Values from experiment

[experimental] CaSO4(H2O)2 (gypsum): unit cell = a = 6.284 Å, b = 15.2 Å, c = 6.523 Å